The gap is 0.07 eV for CaV2O4 and 3.35 eV for Cd2Ta2O7.